When ZrN (fcc) is measured, the thermal conductivity is 16.75 W/(m K).
Researchers measured Au0.687Ag0.313 (293 K) and found that its thermal conductivity is 75 W/(m K).
When Al2O3 (ceramic, hot pressed, 773 K) is measured, the thermal conductivity is 8.4 W/(m K).
When Cu (absorber sheet) is measured, the thermal conductivity is 386 W/(m K).
Researchers measured SiO2 (quartz, along c, 800 K) and found that its thermal conductivity is 4.15 W/(m K).
Researchers measured Ga2O3 (β, Czochralski-grown, along [010]) and found that its thermal conductivity is 21 W/(m K).
Researchers measured Mg0.08Fe1.92SiO4 (polycrystal, olivine (fayalite), average over crystal orientations, 298 K) and found that its thermal conductivity is 3.16 W/(m K).
Researchers measured H2O (ice, approximate) and found that its thermal conductivity is 2.2 W/(m K).